ZrSi2 (orthorhombic) was studied experimentally, and its unit cell equals c = 3.683 Å. As measured, K2HgNi(NO2)6 (J2_1 or related type, cubic) is found to have a unit cell of a = 10.31 Å. KBF4 (avogadrite, synthetic) was studied experimentally, and its unit cell equals a = 8.659 Å, b = 5.48 Å, c = 7.03 Å. Ca3SiO5 (T1, triclinic cell) was studied experimentally, and its unit cell equals a = 11.67 Å, b = 14.24 Å, c = 13.72 Å. Li3V2(PO4)3 (monoclinic) was studied experimentally, and its unit cell equals a = 8.662 Å, c = 12.104 Å. As measured, Ca8.20Co1.80(PO4)6F2 (P63/m, apatite) is found to have a unit cell of a = 9.347 Å, c = 6.839 Å. Tl2PbGeS4 (monoclinic) was studied experimentally, and its unit cell equals b = 9.114 Å. As measured, Y2O2Bi (I4/mmm, polycrystal, ThCr2Si2 type, post-oxidized with Y2O3, excess O incorporated) is found to have a unit cell of a = 3.874 Å, c = 13.262 Å. As measured, Al4.07V0.38Si1.55O9.77 (mullite, 8.7 wt% V2O3) is found to have a unit cell of a = 7.555 Å, b = 7.711 Å, c = 2.9 Å. As measured, Ni9Bi2S8 (P4/mmm, bismutohauchecornite) is found to have a unit cell of a = 7.3 Å, c = 5.402 Å. As measured, RbClO4 (high temperature form) is found to have a unit cell of a = 7.7 Å. CuDy5S8 (I-43d, Th3P4 type) was studied experimentally, and its unit cell equals a = 8.322 Å.